Values from experiment

compound & method & magnetic order \\
\hline
LaCo2P2 & experiment & ferromagnetic \\
DyBa2Cu4O8 (R1-2-4 structure, 2-D ordering of Dy moments) & experiment & antiferromagnetic \\
Dy (below 90 K; spiral antiferromagnetic from 90 to 180 K) & experiment & ferromagnetic \\
Fe2O3 (γ (maghemite), inverse spinel) & experiment & ferrimagnetic \\
DyH2 (β, CaF2 type) & experiment & antiferromagnetic \\
NaCr2O4 (powder, possibly canted, k = (1,0,1), 1.6 K) & experiment & antiferromagnetic \\
NdPd2Ge (Pnma, Fe3C type) & experiment & antiferromagnetic \\
Gd23Fe68Co9 (film) & experiment & ferrimagnetic \\
FeTe (bicollinear order) & experiment & antiferromagnetic \\
Li3FeN2 & experiment & antiferromagnetic \\
Rb2MnBr4(H2O)2 (P-1) & experiment & antiferromagnetic \\
RbFeBr3 (triangular spin structure below TN2) & experiment & antiferromagnetic \\